Reported measurements

compound & method & melting point [K] \\
\hline
Al4C3 & experiment & 2500 \\
Ni (99.99% purity) & experiment & 1728 \\
CuF2 & experiment & 1129 \\
W2C & experiment & 3068 \\
Sr (Im-3m, γ, bcc) & experiment & 1041 \\
Ta2Be17 (hexagonal, melting or decomposition, not distinguished) & experiment & 2261 \\
CaSO4 (hexagonal) & experiment & 1723 \\
SmCrO3 (approximate) & experiment & 2655 \\
Ba & experiment & 998.2 \\
PoCl2 & experiment & 628.15 \\
Ni2P2O7 & experiment & 1668 \\
Rb9O2 & experiment & 313 \\
Sr(NO2)2 (α) & experiment & 676 \\
HfC0.88 & experiment & 4200 \\
Cu3Pt & experiment & 1553 \\
Au (reference freezing point) & experiment & 1337.6 \\